Measured properties

Task: give the experimental result for Fe (99.8% industrial pure iron).
Answer: resistivity 10 μΩ cm

Task: give the experimental result for Ru (heading says room temperature, text says near 0 C).
Answer: resistivity 7.64 μΩ cm

Task: give the experimental result for Gd (P63/mmc, hcp, 293 K).
Answer: resistivity 134 μΩ cm

Task: give the experimental result for Pb (ideal, residual resistivity subtracted, 80 K).
Answer: resistivity 4.97 μΩ cm